Laboratory data

HgO (red, hexagonal, 298 K) | measured | standard entropy 71 J/(mol K)